Values from experiment

| composition | cohesive energy [kcal/mol], lab-measured |
|---|---|
| Ti (sublimation enthalpy to monatomic gas at 298 K, 298 K) | 112.7 |
| Bi (sublimation enthalpy at 298 K, 298 K) | 49 |
| Sm (300 K) | 50 |
| Tl (298 K) | 40 |
| Mo (enthalpy of atomization at 300 K, 300 K) | 157 |
| Ho (hcp, heat of sublimation) | 70 |
| BaI2 (298 K) | 244.8 |
| Ta (standard enthalpy of atomization at 298 K, 298 K) | 185 |
| Zn (enthalpy of vaporization, solid to gaseous atoms) | 31.2 |
| Pb (enthalpy of atomization from standard state, 298 K) | 46.34 |
| Ti (enthalpy of atomisation at 298 K, 298 K) | 112.5 |
| Nd (heat of sublimation at 298 K, 298 K) | 78.507 |
| V (enthalpy of formation of gaseous atoms, 298 K) | 123 |
| Au (heat of sublimation at 298 K, 298 K) | 87.6 |
| CaSe (six-coordinate structure) | 185 |
| Rb (sublimation enthalpy to monatomic gas at 298 K, 298 K) | 19.5 |
| Cs (298 K) | 18.2 |
| Ti (enthalpy of sublimation) | 112.5 |
| Th (sublimation enthalpy to monatomic gas at 298 K, 298 K) | 136.6 |
| GaN | 206 |
| Co (heat of atomization, 300 K) | 101.6 |
| C (graphite, sublimation energy to atomic vapour) | 171.7 |
| Eu (heat of sublimation at 25 C, 298 K) | 42.5 |
| K (298 K) | 21.3 |